Band gap
- BaHgGeSe4: 2.49 eV
- CuLa3GeSe7: 2.0 eV